composition	thermal conductivity (lab-measured) [W/(m K)]
ZnSe (F-43m, zincblende, Fe2+-doped laser material, 300 K)	18
Mg2SiO4 (forsterite, 293 K)	5.06
Nb2SnC (211 MAX phase, 298 K)	17.5
KI (typical, depends on purity and specimen size, 0.6 K)	22
ZrB2 (773 K)	64
Mo (standard conditions)	147
CdS (hexagonal, 300 K)	27
NH4Br (polycrystal, solid, pressed compact, 273 K)	2.37
PbTiO3 (tetragonal, 500 K)	2.8
ZrSiO4 (ceramic, zircon, 373 K)	6.69
ThO2 (ceramic, 0% porosity, 673 K)	5.86
Al2O3 (R-3c, sapphire, in the basal plane, 298 K)	30.3